Laboratory data

As measured, Fe27Al27Ta46 (R-3m, Fe7W6 type) is found to have a unit cell of a = 4.97 Å, c = 27.31 Å.
ZrSi (orthorhombic, FeB type) was studied experimentally, and its unit cell equals b = 3.78 Å, c = 5.29 Å.
MnSeO4 (α, NiSO4 type) was studied experimentally, and its unit cell equals b = 8.18 Å.
Pb10(CrO4)3(GeO4)3F2 (P63/m, apatite) was studied experimentally, and its unit cell equals a = 10.12 Å, c = 7.47 Å.